Laboratory data

Experiment gives CsBr (cation vacancy, for Cs) a vacancy migration energy of 13 kcal/mol.
Experiment gives CsBr (for Br) a vacancy migration energy of 6 kcal/mol.
Experiment gives PbBr2 (anion vacancy, for Br) a vacancy migration energy of 7 kcal/mol.
Experiments find that ThO2 (ceramic, fluorite, CaO-doped, independent of CaO content, for O) has a vacancy migration energy of 26 kcal/mol.
Experiments find that NaBr (for Na) has a vacancy migration energy of 18.4 kcal/mol.
Experiment gives LiF (cation vacancy, for Li) a vacancy migration energy of 16 kcal/mol.
Experiment gives KCl (for K) a vacancy migration energy of 16.4 kcal/mol.
Experiment gives CaF2 (for F) a vacancy migration energy of 12.9 kcal/mol.